According to lab measurements, CuI has a bulk modulus of 35.5 GPa. In the laboratory, Mg0.85Fe0.15SiO3 (Pnma, bridgmanite, isothermal, K0' = 4) shows a bulk modulus of 259 GPa.